Laboratory data

formula, source, formation enthalpy [kcal/mol]
"PbCl2 (PbCl2 type, 298 K)", measured, -85.9
Na2SO3 (hexagonal), measured, -260.6
FeS (Fe-rich pyrrhotite), measured, -23.9
CoSb (298 K), measured, -10
"CsMnCl3 (CsMnCl3-I, rhombohedral, 298 K)", measured, -228.8
KBr (298 K), measured, -94.06
(UO2)3(PO4)2 (298 K), measured, -1312.5
"RuS2 (Pa-3, laurite)", measured, -47.7